- Yb(BrO3)3(H2O)9 (P63/mmc, prismatic water oxygen, for Yb-O): bond length (lab-measured) 2.32 Å
- MgZn2 (P21/m, η', distorted Ni2In type, precipitate in Al-Zn-Mg alloy, for Mg-Zn): bond length (lab-measured) 2.84 Å
- KTeF5 (Pbcm, for Te-F): bond length (lab-measured) 1.861 Å
- Ba(PO3)2 (polymetaphosphate, mean over all PO4 tetrahedra, for P-O): bond length (lab-measured) 1.55 Å
- VO2 (P42/mnm, rutile, two equal bonds of MX6 octahedron, for V-O): bond length (lab-measured) 1.933 Å
- LiMnO4(H2O)3 (P63mc, for Li-O): bond length (lab-measured) 2.09 Å
- Cu0.85V2O5 (Cm, ε, monoclinic, shortest bond at V4 site, for V-O): bond length (lab-measured) 1.62 Å
- Ga3Cl7 (bridging bond in M2X7 anion, for Ga-Cl): bond length (lab-measured) 2.3 Å
- Lu3Fe5O12 (Ia-3d, garnet, octahedral site, for Fe-O): bond length (lab-measured) 2.019 Å
- KH2PO4 (orthorhombic, P-O to non-hydroxyl oxygen, for P-O): bond length (lab-measured) 1.508 Å
- Ag2S (P21/c, acanthite (beta), shortest Ag-S, Ag(1) site, for Ag-S): bond length (lab-measured) 2.49 Å
- SiO2 (P6/mmm, dodecasil 1H, mean, clathrasil framework containing guest molecules, for Si-O): bond length (lab-measured) 1.565 Å
- Ba3CaCuSi6O17 (shortest of several, uncertainty 0.04 A, for Si-O): bond length (lab-measured) 1.55 Å
- Ba2BiSbO6 (ordered perovskite, for Bi-O): bond length (lab-measured) 2.3 Å
- Na2Cs (P63/mmc, hexagonal Laves-type, for Cs-Cs, 223 K): bond length (lab-measured) 4.86 Å
- RbI (Fm-3m, NaCl type, for Rb-I): bond length (lab-measured) 3.665 Å
- ZnF2(Pb5(CrO4)3SiO4)2 (P-1, hemihedrite, shortest at Pb(5), to O(16), for Pb-O): bond length (lab-measured) 2.28 Å
- (NH4)2RhCl5(H2O) (Pnma, Cl trans to O, for Rh-Cl): bond length (lab-measured) 2.304 Å
- Si3N4 (β, average of distinct Si-N bonds, for Si-N): bond length (lab-measured) 1.736 Å
- ThO2 (Fm-3m, fluorite, for Th-O): bond length (lab-measured) 2.424 Å
- ReP4 (orthorhombic, average, P atoms with three P neighbours, for P-P): bond length (lab-measured) 2.196 Å
- K2CuF4 (I-4c2, powder, distorted K2NiF4 type, for Cu-F): bond length (lab-measured) 1.86 Å
- CuAgS (stromeyerite, for Ag-S): bond length (lab-measured) 2.4 Å
- TiO2 (Pbcn, α-PbO2 type, for Ti-O): bond length (lab-measured) 1.91 Å